composition & method & hole mobility [cm²/(V s)] \\
\hline
ZnO (film, 2e+18 carriers per cm³, p-type, N-doped) & experiment & 1 \\
B12As2 (rhombohedral) & experiment & 25 \\